Values from experiment

formula	magnetic anisotropy constant (experimental) [MJ/m³]
Sm2Fe17N3 (slightly nitrogen-deficient, N3-delta, 453 K)	4.7
CoPt (P4/mmm, L10, uniaxial Ku, rounded to one digit)	5
MgFe2O4 (spinel, K1, 88 K)	-0.015
CoFe2O4 (spinel, K1, 298 K)	0.2
SrFe12O19 (M-type hexagonal ferrite, flame-fusion crystal, SrO:Fe2O3 1:6.3, 5% Fe2+)	0.35
Co (hexagonal, K1, 298 K)	0.42
MnFe2O4 (spinel, 4.2 K)	-0.04
Ni (K1, cubic, 298 K)	-0.0045
Mn3Ge (I4/mmm, film, D0_22, sputtered film on Cr (001), 300 K)	1.2
Ni47.4Mn30.9Ga16.0Fe4.9Cu0.8 (polycrystal, martensite, effective anisotropy of textured polycrystal, below single-crystal value, 10 K)	0.13
Fe (cubic)	0.05
Fe0.2Co0.15Ni0.65 (K1, 653 K)	-0.0003
MnFe2O4 (K1, typical value)	-0.004
Fe (Im-3m, bcc, K1, approximate)	0.048
Co0.9Fe2.1O4 (Fd-3m, spinel, aged at 150 °C for 3 days, 298 K)	0.29
Fe0.2Co0.15Ni0.65 (293 K)	0.0009
SmFe11Ti (I4/mmm, ThMn12 type, total K1)	4.8
Eu3Fe5O12 (Ia-3d, garnet, K1, 293 K)	-0.0038
BaNi2Fe16O27 (W-type, uniaxial Ku1, 293 K)	0.21